formula, source, unit cell
Mn3O4 (tetragonal spinel), experimental, a = 8.151 Å
((UO2)(OH)(NO3))2(H2O)4, experimental, "a = 8.622 Å, b = 8.628 Å, c = 10.393 Å"
"Ta5Si3 (I-42m, Nb5Si3 type)", experimental, "a = 6.5 Å, c = 11.84 Å"
Li4.1Al0.1Si0.9S4 (cubic high-temperature modification), experimental, a = 10.063 Å
(CaSO4)2(H2O) (bassanite), experimental, "a = 12.031 Å, b = 12.695 Å, c = 6.934 Å"
"FeSe (P63/mmc, beta, NiAs (B8) type, Se-excess solid solution range)", experimental, "a = 3.644 Å, c = 5.97 Å"
"TaN (P6/mmm, CoSn type, stabilized with oxygen)", experimental, "a = 5.183 Å, c = 2.907 Å"
Li2GeO3 (orthorhombic), experimental, "a = 9.62 Å, b = 5.478 Å, c = 4.836 Å"
UO2Cl2(H2O) (powder), experimental, "a = 5.836 Å, b = 8.563 Å, c = 5.566 Å"
"Th0.5Pu0.5Si0.5Ge0.5O4 (I41/amd, β, zircon type)", experimental, "a = 7.075 Å, c = 6.415 Å"
"Ba(Mn0.33Ta0.67)O3 (hexagonal ordered perovskite, Ba(Sr0.33Ta0.67)O3 structure)", experimental, "a = 5.819 Å, c = 7.127 Å"
"Nb3Ir (Pm-3n, A15)", experimental, a = 5.135 Å
"Zn3Pb3TeV2O14 (polycrystal, trigonal)", experimental, "a = 8.595 Å, c = 5.176 Å"
"LiF (Fm-3m, griceite (halite type))", experimental, a = 4.029 Å
"MoO2 (powder, monoclinic, main phase, 90 mol% of powder with suboxides)", experimental, "a = 5.61 Å, b = 4.85 Å, c = 5.62 Å"
"H2O (P63/mmc, ice Ih)", experimental, "a = 4.511 Å, c = 7.351 Å"